Values from experiment

formula	static permittivity (lab-measured)
CaCO3 (Pnma, aragonite)	7.4
CdS (P63mc, wurtzite, in the basal plane, 290 K)	8.4
YScO3 (amorphous, film)	17
InAs (F-43m, zincblende)	14
Al2SiO4F2 (topaz, along a)	6.65
ZnO (point group 6mm, along 39° from c)	8.6
Bi0.5Pb0.5Sc0.5Ti0.5O3 (film, rhombohedral perovskite, epitaxial (001) film on SrRuO3/LaAlO3, 1 um thick, along [001], 298 K)	800
Bi2Te2O8 (ceramic, microwave frequency, sintered in oxygen)	39
SiO2 (amorphous, fused silica, at 1 MHz)	3.82
Mg2SiO4	6.22
SiO2 (amorphous, film, CVD film, approximate value)	4.2
SiO2 (quartz, largest tensor component)	4.5
SiO2 (silica filler)	4.3
BeO (ceramic, at 1 MHz, 99.5% BeO ceramic, 573 K)	6.6
Fe3(PO4)2(H2O)8 (vivianite, above 1 MHz)	6.07
Sm2(MoO4)3 (298 K)	12
KNbO3 (orthorhombic mm2, unclamped, along x3)	55
Al2O3 (at 100 Hz to 8 GHz, in the basal plane, 298 K)	9.34
La2O3 (polycrystal, 298 K)	20.8
La2O3 (film, hexagonal, 7.8 nm thick, electron beam deposited on Si(100))	23
La3Ga5SiO14 (P321, langasite type, along a, 298 K)	18
Ca(Ho0.5Ta0.5)O3 (ceramic, perovskite, microwave frequency)	28
BeO (ceramic, X-band)	6.7
Al2O3 (R-3c, corundum, at 1 kHz to 1 GHz, along c, 293 K)	11.5
Sr(Zn0.5W0.5)O3 (ceramic, at microwave frequency)	27.5
LiNbO3 (clamped, congruent, doped 1.5 mol% ZrO2, in the basal plane, 298 K)	62
Bi12TiO20 (298 K)	52
Ca0.58Nd0.28TiO3 (ceramic, at microwave frequency)	93
BaPr0.5Nb0.5O3 (ceramic, microwave frequency)	44.5
In0.53Ga0.47As	13.5
MgSO4(H2O)7 (epsomite)	6.7
BaTi4O9 (ceramic, microwave frequency, commercial dielectric resonator)	39